Task: give the experimental result for Cu2CdSnSe4 (tetragonal).
Answer: unit cell a = 5.826 Å

Q: What unit cell has been measured for Pb2O(CrO4) (phoenicochroite)?
A: a = 14.001 Å, b = 5.675 Å, c = 7.137 Å.